Reported measurements

[measured] CaO (at 589.3 nm, 293 K): refractive index = 1.83
[measured] CuSeO3(H2O)2 (P212121, at 589 nm, chalcomenite, greatest principal value): refractive index = 1.732
[measured] GaSe (at 632.8 nm, along c): refractive index = 2.767
[measured] AgCl (infrared window material): refractive index = 2
[measured] KNbO3 (at 532.1 nm, middle principal value): refractive index = 2.3224
[measured] Y2(SO4)3(H2O)8 (C2/c, at 589 nm, middle principal value): refractive index = 1.549
[measured] Al23O27N5 (ceramic, at 5000 nm, AlON): refractive index = 1.653
[measured] CaWO4 (at 589 nm, scheelite, along c): refractive index = 1.936
[measured] CaAl2Si4O12(H2O)4 (at 589 nm, laumontite, least principal value): refractive index = 1.509
[measured] CsI (Pm-3m, at 589 nm, CsCl structure, 298 K): refractive index = 1.7876
[measured] CaAl2Si6O16(H2O)4 (at 589 nm, yugawaralite): refractive index = 1.497
[measured] MgAlBO4 (at 589 nm, sinhalite, natural mineral, middle principal value): refractive index = 1.697
[measured] LiNbO3 (at 1150 nm, stoichiometric composition, in the basal plane, 298 K): refractive index = 2.232
[measured] Se (film, IR): refractive index = 2.47
[measured] C (at 1550 nm, diamond): refractive index = 2.4
[measured] NH4Fe(SO4)2(H2O)12 (at 486 nm, cubic phase I): refractive index = 1.4929
[measured] Tl2Mn(SO4)2(H2O)6 (at 486.1 nm, middle principal value): refractive index = 1.6096
[measured] KAl3Si3O10(OH)2 (at 589 nm, muscovite, greatest principal value): refractive index = 1.587
[measured] Mn2SiO4 (at 589 nm, tephroite, least principal value): refractive index = 1.772
[measured] BeAl2O4 (at 589 nm, chrysoberyl, second yellow gem, middle principal value): refractive index = 1.746
[measured] KBF4 (at 589 nm, orthorhombic, greatest principal value, 298 K): refractive index = 1.325
[measured] CaAl3(PO4)2(OH)5(H2O) (at 589 nm, crandallite, Kovdor sample with minor Sr, in the basal plane): refractive index = 1.624
[measured] CaBa(CO3)2 (at 589 nm, alstonite, natural, 4.25 wt% SrO, greatest principal value): refractive index = 1.672
[measured] As2O3 (at 589 nm, middle principal value): refractive index = 1.92
[measured] K3NaFeCl6: refractive index = 1.589
[measured] KLiMg2Si4O10F2 (at 589 nm, taeniolite, greatest principal value): refractive index = 1.553
[measured] Fe (at 8060 nm, 298 K): refractive index = 6.41
[measured] PbNb2O6 (R3m, at 589 nm, changbaiite, along c): refractive index = 2.476
[measured] H4Fe(CN)6 (at 589 nm): refractive index = 1.644
[measured] CaMgSiO4 (at 589 nm, monticellite, middle principal value): refractive index = 1.65
[measured] Pb2As2O7 (at 589 nm, middle principal value): refractive index = 2.03
[measured] Ca3V10O28(H2O)17 (at 589 nm, pascoite, single listed index): refractive index = 1.815